Experiment gives TiN (ceramic, cubic) a thermal conductivity of 24 W/(m K). Experiments find that HfC0.98 (ceramic, 1073 K) has a thermal conductivity of 30 W/(m K). Experiment gives Be (99.5% pure, 293 K) a thermal conductivity of 180 W/(m K). Experiment gives Cu (0.1% impurities, 873 K) a thermal conductivity of 357 W/(m K).